Reported measurements

composition, source, magnetic order
"HoMo6S8 (Chevrel phase, reentrant superconductor, normal state at lowest temperature)", experimental, ferromagnetic
GdN (fcc), experimental, ferromagnetic
UO2 (four-sublattice), experimental, antiferromagnetic
La0.94Bi0.06MnO3 (orthorhombic), experimental, ferromagnetic
Bi7Mn3.73Ti2.25O21 (film), experimental, ferromagnetic
Ca3Ru2O7 (zero-field ground state), experimental, antiferromagnetic
"HoPt2Al3 (polycrystal, YPt2Al3 type)", experimental, antiferromagnetic
Pd2MnAl, experimental, antiferromagnetic
Sr2FeSbO6 (perovskite), experimental, antiferromagnetic
"MnNb2O6 (Pbcn, columbite, 2 K)", experimental, antiferromagnetic
"Gd2.34Tb0.66Fe5O12 (Ia-3d, garnet)", experimental, ferrimagnetic
"Ba0.3Nd0.7CoO3 (polycrystal, pseudocubic perovskite)", experimental, ferromagnetic
KFeF4 (Cmcm), experimental, antiferromagnetic
CuCl2(H2O)2 (4-sublattice), experimental, antiferromagnetic
"YbBiPt (F-43m, half-Heusler, propagation vector (1/2,1/2,1/2))", experimental, antiferromagnetic
"LaMnO3 (perovskite, A-type, spin-canted)", experimental, antiferromagnetic
La4Ba2Cu2O10 (polycrystal), experimental, ferromagnetic
PuF3, experimental, antiferromagnetic
"Fe3BO5 (ludwigite, canted, below about 50 K)", experimental, antiferromagnetic
Pu2S3 (Ce2S3 type), experimental, antiferromagnetic
Fe (bcc α), experimental, ferromagnetic
"Nd0.7Y0.3MnO3 (orthorhombic perovskite, A-type Mn order, with induced ferromagnetic Nd order)", experimental, antiferromagnetic
"UN (type I, spins along <100>)", experimental, antiferromagnetic
MnMoO4 (α), experimental, antiferromagnetic
"GdFeO3 (Pnma, weak ferromagnetic moment)", experimental, antiferromagnetic
"CrSe2 (monolayer, MBE-grown epitaxial monolayer)", experimental, antiferromagnetic
GdPt2Si2, experimental, antiferromagnetic
PrRu2P2, experimental, antiferromagnetic
TbH2, experimental, antiferromagnetic
YBa2Cu3O6.35, experimental, antiferromagnetic
"Ca3Ru2O7 (Ruddlesden-Popper bilayer, orthorhombic, A-type, ferromagnetic within bilayers)", experimental, antiferromagnetic
"Cr2BeO4 (chrysoberyl type, orthorhombic, cycloidal spiral, 4.5 K)", experimental, antiferromagnetic